{"formula": "GdPd (Cmcm, CrB type)", "source": "measured", "magnetic order": "ferromagnetic"}